Reported measurements

## YBa2Cu3O7 (Fe-doped, five-fold Cu(2) site, for Fe)
Experimental results
quadrupole splitting: 0.5 mm/s

## Fe2O3 (R-3c, powder, hematite, for Fe, 298 K)
Experimental results
quadrupole splitting: 0.21 mm/s

## Fe3(OH)6Cl (green rust GR1, Fe(III) doublet D3, for Fe, 20 K)
Experimental results
quadrupole splitting: 0.4 mm/s

## FeGe (powder, hexagonal, for Fe, 390 K)
Experimental results
quadrupole splitting: 0.55 mm/s

## FeSbS (gudmundite, for Fe, 79 K)
Experimental results
quadrupole splitting: 0.94 mm/s

## Al5Fe2 (for Fe)
Experimental results
quadrupole splitting: 0.462 mm/s

## La1.75Ba0.25CuO4 (ceramic, tetragonal, dilute 57Fe probe on Cu site, for Fe, 298 K)
Experimental results
quadrupole splitting: 1.37 mm/s

## Fe0.91C0.09 (martensite, Fe next-nearest neighbour to octahedral C, for Fe, 65 K)
Experimental results
quadrupole splitting: 0.08 mm/s